Experimental results

- Al2O3 (ceramic, sintered): shear modulus (experimental) 142 GPa
- Th: shear modulus (experimental) 28.3 GPa
- Ni (polycrystal, averaged literature data, extrapolated to 0 K with empirical linear temperature law, 0 K): shear modulus (experimental) 84.34 GPa
- Al2O3 (R-3c, corundum): shear modulus (experimental) 162.1 GPa
- Al (shear on (111) plane, along [1-10]): shear modulus (experimental) 23 GPa
- TiB2 (ceramic, typical polycrystalline ceramic, density 4.48 g/cm3): shear modulus (experimental) 238 GPa
- Ba8Al15Si31 (sample B, density 3.296 g/cm3, 298 K): shear modulus (experimental) 42.23 GPa
- Ni (polycrystal, 298 K): shear modulus (experimental) 82 GPa
- MgO (Fm-3m, rocksalt): shear modulus (experimental) 131 GPa
- Fe (α, along [111]): shear modulus (experimental) 59.84 GPa
- Pr (hexagonal): shear modulus (experimental) 13.5 GPa
- Si (derived from measured stiffnesses, along [110]): shear modulus (experimental) 61.7 GPa
- MgO(Al2O3)3.5 (spinel, 298 K): shear modulus (experimental) 116.4 GPa
- HfN (Fm-3m, rock salt, average shear modulus): shear modulus (experimental) 153 GPa
- Al (representative value): shear modulus (experimental) 24 GPa
- KCl (Fm-3m, rock salt, Hill average of single-crystal elastic constants, 297 K): shear modulus (experimental) 9.47 GPa